{"formula": "Li0.33V2O5 (β, charge-ordered insulating ground state)", "source": "measured", "magnetic order": "antiferromagnetic"}
{"formula": "SmPdSb (hexagonal)", "source": "measured", "magnetic order": "antiferromagnetic"}
{"formula": "Ni50Mn45Sn5", "source": "measured", "magnetic order": "antiferromagnetic"}
{"formula": "La0.9Ca0.1MnO3 (Pnma)", "source": "measured", "magnetic order": "ferromagnetic"}